Laboratory data

| formula | refractive index, experimental |
|---|---|
| (NH4)2Fe(SO4)2(H2O)6 (monoclinic, yellow light, middle principal value) | 1.5 |
| NaCa2Al5Si5O20(H2O)6 (at 589 nm, thomsonite, least principal value) | 1.5 |
| Na6(SO4)2(CO3) (at 589 nm, burkeite) | 1.5 |
| Na2MgAlF7 (Imma, at 589 nm, weberite, middle principal value) | 1.3 |